Reported measurements

Measurements on P (P4 molecular solid, 298 K) yield a standard entropy of 41 J/(mol K). Measurements on Rb (bcc, marked uncertain, 298 K) yield a standard entropy of 76.2 J/(mol K). Measurements on CuCl (cubic, 298 K) yield a standard entropy of 87 J/(mol K). By experiment, one obtains for S (α, rhombic, 298 K) a standard entropy of 32.07 J/(mol K). By experiment, one obtains for CdSeO3 a standard entropy of 142.26 J/(mol K). By experiment, one obtains for Fe0.95O (wüstite, composition approximate, 298 K) a standard entropy of 59.4 J/(mol K). By experiment, one obtains for Ho2O3 (298 K) a standard entropy of 158.3 J/(mol K). By experiment, one obtains for NbO2 (α, 298 K) a standard entropy of 54.392 J/(mol K). Measurements on C70 (fullerene, 298 K) yield a standard entropy of 464 J/(mol K). By experiment, one obtains for AgSCN (C2/c, 298 K) a standard entropy of 131 J/(mol K). By experiment, one obtains for NiS (millerite, 298.15 K) a standard entropy of 53 J/(mol K). Measurements on Sc (298 K) yield a standard entropy of 34.36 J/(mol K). Measurements on HgO (trigonal, 298.15 K) yield a standard entropy of 73.2 J/(mol K). By experiment, one obtains for Zn(OH)2 (rhombic, 298 K) a standard entropy of 77 J/(mol K). By experiment, one obtains for ZnSO4 (298 K) a standard entropy of 110.5 J/(mol K). Measurements on Ca(OH)2 (portlandite, 298 K) yield a standard entropy of 83.4 J/(mol K). Measurements on NaNH2 (298 K) yield a standard entropy of 76.9 J/(mol K). Measurements on CdTe (298.15 K) yield a standard entropy of 93.3 J/(mol K). By experiment, one obtains for Te (298 K) a standard entropy of 49.221 J/(mol K). Measurements on FePO4(H2O)2 (strengite) yield a standard entropy of 171.1 J/(mol K). By experiment, one obtains for Mg2Al4Si5O18 (cordierite, assessed for consistency with phase equilibria, 298 K) a standard entropy of 417.97 J/(mol K). By experiment, one obtains for Cs (298 K) a standard entropy of 85.22 J/(mol K). Measurements on Na2TiO3 (298 K) yield a standard entropy of 121.67 J/(mol K). Measurements on V3Ge (cubic, 298 K) yield a standard entropy of 114.4 J/(mol K). By experiment, one obtains for NaCl (298.15 K) a standard entropy of 72.13 J/(mol K). Measurements on SnTe (298 K) yield a standard entropy of 98.7 J/(mol K). By experiment, one obtains for BAs (F-43m, 298 K) a standard entropy of 31.5 J/(mol K). By experiment, one obtains for CaAl2Si3O10(H2O)3 (scolecite, 298.15 K) a standard entropy of 367.42 J/(mol K). By experiment, one obtains for BaCO3 (Pnma, witherite, 298.15 K) a standard entropy of 112.1 J/(mol K). By experiment, one obtains for AgTlSe (298 K) a standard entropy of 173.9 J/(mol K). Measurements on NbSi2 (hexagonal, 298 K) yield a standard entropy of 69.9 J/(mol K). Measurements on HgS yield a standard entropy of 88.3 J/(mol K).